According to lab measurements, BeO (ceramic, technical ceramic, at 48-62 Hz) has a static permittivity of 7.

In the laboratory, Pb0.95Sr0.05Zr0.53Ti0.47O3 (ceramic, poled ceramic, along poling axis, constant stress, 298 K) shows a static permittivity of 1000.

In the laboratory, PrAlO3 (approximate) shows a static permittivity of 25.

According to lab measurements, SrTiO3 (perovskite, 298 K) has a static permittivity of 305.

According to lab measurements, Sr3MgTa2O9 (ceramic, perovskite, microwave, about 7 GHz) has a static permittivity of 22.

According to lab measurements, BeO (ceramic, at 9368 MHz, 99.25% BeO, about 95% dense, 293 K) has a static permittivity of 6.6.

In the laboratory, Ba4Nd9.3333Ti16.5Ga2O54 (ceramic, tungsten bronze, microwave frequency) shows a static permittivity of 73.

According to lab measurements, Al2O3 (sapphire, along c, 77 K) has a static permittivity of 12.

According to lab measurements, SrTiO3 (ceramic, low-temperature value, sol-gel derived ceramic) has a static permittivity of 6850.

According to lab measurements, CaTiO3 (ceramic, perovskite, 0 to 10 MHz, 298 K) has a static permittivity of 165.

According to lab measurements, Ba0.65La0.35Zn0.45Nb0.55O3 (ceramic, microwave frequency) has a static permittivity of 44.

According to lab measurements, Cr2O3 (R-3c, corundum, along c, 298 K) has a static permittivity of 11.

According to lab measurements, BN (at 10 kHz, 773 K) has a static permittivity of 4.5.

In the laboratory, Ca0.7La0.15Nd0.15Ti0.7Ga0.15Al0.15O3 (ceramic, at 8 GHz) shows a static permittivity of 45.

According to lab measurements, PbTe (film, 3.2e+17 carriers per cm³, p-type, at 9 GHz, epitaxial layer, 77 K) has a static permittivity of 1980.

In the laboratory, LiGaO2 (constant stress, along c, 298 K) shows a static permittivity of 9.5.

In the laboratory, Ba2NaNb5O15 (along a, 298 K) shows a static permittivity of 244.

According to lab measurements, Fe2O3 (hematite, at MHz frequencies) has a static permittivity of 25.

In the laboratory, Bi2Zn0.6667Nb1.3273V0.006O7 (ceramic, at microwave frequency) shows a static permittivity of 79.

According to lab measurements, LiNbO3 (trigonal (3m), unclamped, in the basal plane) has a static permittivity of 84.

According to lab measurements, PbS (Fm-3m, halite) has a static permittivity of 161.

In the laboratory, La2CuO4 (low temperature, along c) shows a static permittivity of 23.

According to lab measurements, NH4H2PO4 (low frequency (audio or lower), in the basal plane) has a static permittivity of 56.

According to lab measurements, BaTiO3 (ceramic, undoped) has a static permittivity of 1700.

According to lab measurements, S (principal axis I) has a static permittivity of 3.6.

According to lab measurements, Lu2O3 (cubic, bulk value) has a static permittivity of 12.

In the laboratory, MgAl2O4 (spinel, at 1 MHz) shows a static permittivity of 8.2.

According to lab measurements, Ba3Zn7Ti12O34 (ceramic, at 10 GHz) has a static permittivity of 31.

According to lab measurements, Al2O3 (low frequency, 298 K) has a static permittivity of 8.8.

In the laboratory, Ba3(Zr0.09Zn0.845Ni0.125Ta1.94)O9 (ceramic, microwave frequency, sintered 1510 C 24 h) shows a static permittivity of 29.

According to lab measurements, Al2O3 (ceramic, alumina substrate, microwave frequencies) has a static permittivity of 9.7.

In the laboratory, Ca(Mg0.233Nb0.467Ti0.3)O3 (ceramic, at 3.8 GHz) shows a static permittivity of 40.